Reported measurements

compound	Curie-Weiss temperature (experimental) [K]
YbAlB4 (β, Curie-Weiss fit above 150 K, 0.1 T, along c)	-108
Fe0.05Au0.95 (approximate, spin-glass alloy)	1.5
UB4 (P4/mbm, ThB4 type)	-680
MnO (fcc cation lattice)	-610
NpRh3 (Pm-3m, AuCu3 type)	-483
CrCl3 (Curie-Weiss fit above about 100 K)	27
CoO (fcc Co lattice)	-330
La0.5Eu0.5B6	-10
Ho3Ni7B2 (P63/mmc)	14.7
Fe0.6005Co0.3995Cl2 (in the basal plane)	13.69
Ce (Fm-3m, γ (fcc), polycrystal or directional average)	-50
CrSe (approximate)	-300
CrCl2(H2O)4	0
CeTl3 (Pm-3m, AuCu3 type, fit above about 73 K)	-4
CuS2 (4.2 to 100 K)	-25
Au0.897Mn0.103 (annealed spin-glass alloy, Curie-Weiss fit between T0 and 2T0)	5